What is the energy gap of LaRu₃Si₂? It has none, as it is a metal.

LaCu₆ is a metal, with no energy gap.